Reported measurements

| compound | standard entropy [J/(mol K)], lab-measured |
|---|---|
| CuSO4(H2O)3 (bonattite, 298 K) | 221.3 |
| MgCO3 (R-3c, magnesite, 298 K) | 69 |
| PbO (yellow, 298 K) | 67.42 |
| Sb2S3 (298 K) | 182.2 |
| Ca (298.15 K) | 41.42 |
| HgCl2 (298 K) | 144.4 |
| Cu9TlTe5 (298 K) | 621 |
| Gd(OH)3 (298 K) | 126.6 |
| Cr3C2 (S(298.15 K) - S(0 K), zero-point entropy not included, 298.15 K) | 85.5 |
| UAl3 (cubic, 298 K) | 136 |
| K2S4O6 (298 K) | 309.66 |
| ZnCl2 (tetragonal) | 109 |
| VC0.8 (298 K) | 28.45 |
| Ca3V2O8 (298 K) | 274.89 |
| Ba2SiO4 (298 K) | 183 |
| CsF (Fm-3m, B1, 298.15 K) | 88.3 |